Experiment gives IrAs2 (P21/c, arsenopyrite type, anion-anion bond, for As-As, 298 K) a bond length of 2.5 Å.

Experiment gives K8Nb7P7O39 (P-1, shortest at Nb3 site, average structure of modulated phase, for Nb-O, 293 K) a bond length of 1.7 Å.

Experiments find that Nd (P63/mmc, α-La type, for Nd-Nd) has a bond length of 3.6 Å.

Experiments find that LiNH2BH3 (Pbca, powder, for B-N, 298 K) has a bond length of 1.6 Å.

Experiment gives Bi1.8Ce0.2Mo3O12 (powder, ordered defect scheelite, Mo(1)-O(10) bond, for Mo-O) a bond length of 1.9 Å.

Experiment gives Cd4PAsBr3 (Pa-3, Cd(1) site, for Cd-Br) a bond length of 2.8 Å.

Experiments find that PbUO4 (Pbcm, shortest U-O distance, for U-O) has a bond length of 1.8 Å.

Experiments find that Dy (to 6 neighbours in same close-packed layer, for Dy-Dy, 298 K) has a bond length of 3.6 Å.

Experiment gives (NH4)2(Ni(H2O)6)3(HPO3)4 (average over NiO6 octahedra, for Ni-O) a bond length of 2.1 Å.

Experiments find that ZnS (tetrahedral structure, zinc blende or wurtzite, for Zn-S) has a bond length of 2.3 Å.

Experiments find that NaCl (Fm-3m, NaCl structure, half the experimental lattice constant, for Na-Cl) has a bond length of 2.8 Å.

Experiments find that Ti5Ga4 (P63/mcm, Ga4Ti5 type (hP18), for Ga-Ti) has a bond length of 2.7 Å.

Experiments find that IrP3 (Im-3, skutterudite, for Ir-P, 298 K) has a bond length of 2.4 Å.

Experiments find that S (β-S (monoclinic S8), for S-S) has a bond length of 2.1 Å.

Experiments find that AuSb2 (cubic, for Sb-Sb) has a bond length of 2.9 Å.

Experiment gives ReI3 (for Re-I) a bond length of 2.7 Å.

Experiments find that Zr4Co4Ge7 (V-phase, for Co-Co) has a bond length of 2.6 Å.

Experiments find that K2Ba3(P2O7)2 (Pmn21, shortest K-O distance, partially occupied split K site, for K-O, 296 K) has a bond length of 2.5 Å.

Experiments find that Hf3S4 (Fd-3m, NaCl-type superstructure, Hf(1) site, for Hf-S) has a bond length of 2.6 Å.

Experiments find that (NH4)2Ce(NO3)6 (to O(1) of one bidentate nitrate, for Ce-O) has a bond length of 2.5 Å.

Experiment gives BaTi0.96Ce0.04O3 (for Ti-O) a bond length of 2 Å.

Experiment gives Cu (fcc, for Cu-Cu, 298 K) a bond length of 2.6 Å.

Experiment gives (NH4)4P4O12 (Cmce, P(1)-O(2), terminal oxygen, for P-O) a bond length of 1.5 Å.

Experiments find that Li3PO4 (mean over LiO4 tetrahedron, second Li site, for Li-O) has a bond length of 2 Å.